Measured properties

| composition | optical gap [eV], measured |
|---|---|
| BiOI (powder, tetragonal, indirect, nanosheets about 15 nm thick, UV-Vis diffuse reflectance, 298 K) | 1.89 |
| KSb5S8 (amorphous, glass) | 1.67 |